| formula | linear thermal expansion coefficient [10⁻⁶/K], experimental |
|---|---|
| Ti (P63/mmc, hcp, 773 to 873 K) | 11.5 |
| TiB2 (hexagonal, 298 to 573 K) | 6.6 |
| CeO2 (Fm-3m, fluorite, 1033 to 1322 K) | 14.2 |
| Na | 72.5 |
| TaN | 3.2 |
| Re (P63/mmc, hexagonal close packed, 293 K) | 6.48 |
| B4C (ceramic, commercial ceramic, density 2.45 g/cm3, 293 to 1273 K) | 5.6 |
| Al4SiC4 | 6.2 |
| CaF2 (Kodak Irtran 3) | 18.9 |
| KGd(WO4)2 (C2/c, along p (optical indicatrix axis)) | 2.4 |
| Zr2O(PO4)2 (α, mean linear) | 2.5 |
| Mn3Zn0.41Ag0.41N (polycrystal, antiperovskite, mean below 220 K) | 2.31 |
| Ho2O3 (Ia-3, C-type rare earth, approximate, common value for several rare-earth oxides, 933 to 1803 K) | 9.4 |
| TaBe12 (polycrystal, 300 to 1255 K) | 13.7 |
| Zn (273 to 373 K) | 28.6 |
| BeAl2O4 (chrysoberyl, along c, 300 K) | 7.6 |
| La0.4Y0.1Sr0.5MnO3 | 10.5 |
| C (Fd-3m, diamond, CVD diamond, 373 K) | 1.21 |
| Zn (polycrystal, random orientation, 273 to 373 K) | 30 |
| Os (along c) | 6.8 |
| RbI (Fm-3m, rock-salt, 10.558 K) | 0.4251 |
| BaPt4Ge12 (Im-3, skutterudite, 160 to 245 K) | 10.2 |
| HfN (cubic) | 6.53 |
| Ni (99.8% pure, 300 K) | 13 |